In the laboratory, Fe3O4 (film, at 546 nm, magnetite) shows a refractive index of 2.5.
In the laboratory, SiO2 (quartz, along c) shows a refractive index of 1.555.
According to lab measurements, SiO2 (at 718.9 nm, quartz, absolute index (relative to vacuum), along c, 578 K) has a refractive index of 1.5472.
In the laboratory, Ni3(AsO4)2(H2O)8 (at 589 nm, greatest principal value) shows a refractive index of 1.687.
In the laboratory, HgS (at 10600 nm, along c, 293 K) shows a refractive index of 2.85.
In the laboratory, Pb5(GeO4)(VO4)2 (at 633 nm, along c) shows a refractive index of 2.275.
According to lab measurements, Na6(SO4)2CO3 (Pmmn, at 589 nm, burkeite, greatest principal value) has a refractive index of 1.493.
According to lab measurements, HAl2Fe3(PO4)4F(H2O)18 (at 589 nm, greatest principal value) has a refractive index of 1.534.
In the laboratory, Na0.2Ca0.8Al1.8Si2.2O8 (at 589 nm, low-temperature plagioclase (bytownite), least principal value) shows a refractive index of 1.569.
According to lab measurements, LiF (at 589 nm, 293 K) has a refractive index of 1.3915.
According to lab measurements, K2ZnSiO4 (at 589 nm) has a refractive index of 1.622.
In the laboratory, Y2O3 (film, visible) shows a refractive index of 1.82.
In the laboratory, (UO2)(MoO4)(H2O)4 (P21/c, at 589 nm, umohoite, middle principal value) shows a refractive index of 1.831.
According to lab measurements, Ca3(PO4)2 (at 589 nm, whitlockite, along c) has a refractive index of 1.626.
According to lab measurements, NaI (at 415 nm, Tl-doped scintillator) has a refractive index of 1.85.
According to lab measurements, K2ZrF6 (at 589 nm, monoclinic) has a refractive index of 1.455.